- CuInSe2 (film, 3d3/2, for In): core-level binding energy (experimental) 451.9 eV
- SnO2 (3d5/2, for Sn): core-level binding energy (experimental) 486.7 eV
- KCl (2p3/2, for Cl): core-level binding energy (experimental) 198.5 eV
- CsI (3d5/2, for I): core-level binding energy (experimental) 618.5 eV
- Sr3WO6 (powder, double perovskite, 4f7/2, W6+, doped with 0.5% Mn4+, before Al reduction, for W): core-level binding energy (experimental) 35.08 eV
- YBa2Cu3O7 (O 1s, for O): core-level binding energy (experimental) 528.9 eV
- Tb (4d, doublet not resolved, for Tb): core-level binding energy (experimental) 150.5 eV
- Cu2ZnSnS4 (2p3/2, for Cu): core-level binding energy (experimental) 932 eV
- Pd (4p, very weak peak, for Pd): core-level binding energy (experimental) 54 eV
- Zn (Zn 2p3/2, approximate, for Zn): core-level binding energy (experimental) 1021.5 eV
- Sc (2p1/2, for Sc): core-level binding energy (experimental) 403.58 eV
- LiF (1s, relative to Fermi level, for Li): core-level binding energy (experimental) 56.3 eV
- Pb (4d3/2, for Pb): core-level binding energy (experimental) 434.3 eV
- LaH2.9 (3d5/2, for La): core-level binding energy (experimental) 838.7 eV
- Si ((100) face, 2p1/2, for Si): core-level binding energy (experimental) 100.31 eV
- Pd0.574Ag0.426 (3d3/2, for Ag): core-level binding energy (experimental) 373.5 eV
- Na2SO3 (1s, for Na): core-level binding energy (experimental) 1071 eV
- RbPdF3 (cubic perovskite, 4p1/2+3/2, unresolved, for Rb): core-level binding energy (experimental) 13.8 eV
- CsPbBr3 (film, cubic perovskite, 4f5/2, for Pb): core-level binding energy (experimental) 141.8 eV
- YBa2Cu4O8 (polycrystal, 124 phase, 4p, relative to Fermi level, for Y, 298 K): core-level binding energy (experimental) 26.2 eV
- InCl (3d5/2, for In): core-level binding energy (experimental) 445.1 eV
- Y2O3 (O 1s, for O): core-level binding energy (experimental) 529.3 eV
- NaPdF4 (1s, second of two components, for F): core-level binding energy (experimental) 687.2 eV
- Na2SeO3 (3d, for Se): core-level binding energy (experimental) 58.3 eV